Measured properties

| compound | refractive index, measured |
|---|---|
| CaF2 (Fm-3m, at 1179 nm, fluorite) | 1.428 |
| LiIO3 (at 1064 nm, along c, 293 K) | 1.72 |
| Li2Si2O5 (polycrystal, average index, glass crystallized 10 h at 600-800 C) | 1.553 |
| Na2SO4(H2O)10 (P21/c, at 589 nm, mirabilite, least principal value) | 1.396 |